Values from experiment

compound & method & heat capacity [J/(mol K)] \\
\hline
Os (300 K) & experiment & 24.7 \\